Measured properties

compound	refractive index (measured)
Ba(UO2)2(PO4)2(H2O)10 (at 589 nm, uranocircite II, along c)	1.6